Measured properties

Hg0.75Re0.25Sr2Ca2Cu3O8 (Hg-1223, vacuum annealed) by measurement -> unit cell a = 3.826 Å, c = 15.213 Å
Mg12Nd (I4/mmm, Mn12Th type) by measurement -> unit cell c = 5.947 Å